Laboratory data

composition & method & optical gap [eV] \\
\hline
Ti0.975Zr0.025O2 (P42/mnm, ceramic, rutile, diffuse reflectance Tauc plot) & experiment & 2.8 \\
Cs2CuSbCl6 (film, double perovskite, direct, UV-Vis Tauc plot, 298 K) & experiment & 1.5 \\
SnO2 (film, F-doped, direct transition, Burstein-Moss widened, optical absorption) & experiment & 4.2 \\
TiO2 (I41/amd, film, anatase, indirect, doped with nominal 0.75 at.% Sm, Tauc plot) & experiment & 3.4 \\
CdS (film, cubic (zincblende), chemical bath deposited on glass, annealed in H2+N2 at 250 C, optical transmission and reflection, 298 K) & experiment & 2.4 \\
TiO2 (amorphous, film, sputtered at room temperature, as deposited, absorbance) & experiment & 3.4 \\
GaAs (amorphous, film, RF sputtered in argon without hydrogen, optical absorption, 298 K) & experiment & 1.1 \\
ZnS (approximate one-photon absorption edge) & experiment & 3.8 \\
Fe2O3 (R-3c, α (corundum), optical measurements) & experiment & 2.2 \\
ZnO (film, Al-doped, aerosol-assisted CVD from methanol and cyclohexane) & experiment & 3.3 \\
CdTe (film, cubic, CdCl2 treated (CCT), 50 ppm I in bath, optical absorption, 298 K) & experiment & 1.5 \\
HfO2 (amorphous, film, ion-beam sputtered, as deposited, 485 nm thick, transmittance and reflectance fit) & experiment & 4.9 \\
Ag2HgSnS4 (Pmn21, wurtzite-stannite, absorption edge) & experiment & 1.3 \\
Zn0.795Mg0.205O (film, Al-doped (from 2 wt% Al2O3 ZnO target), n-type, co-sputtered, Tauc plot, 298 K) & experiment & 3.9 \\
Hg0.806Cd0.194Te (n-type, effective donors 2.2e16 cm-3, Burstein-Moss shifted at low temperature, infrared transmission, 250 K) & experiment & 0.1 \\
NiO (table mostly from optical gaps) & experiment & 4.2 \\